[measured] FeS2 (pyrite, 298 K): heat capacity = 62 J/(mol K)
[measured] Ag (293 K): heat capacity = 25 J/(mol K)